Values from experiment

| composition | Grüneisen parameter, experimental |
|---|---|
| NaCN (Fm-3m, cubic, NaCl type (NaCN I), 353 K) | 1.51 |
| Fe (derived from tabulated expansion, bulk modulus, density and specific heat) | 1.753 |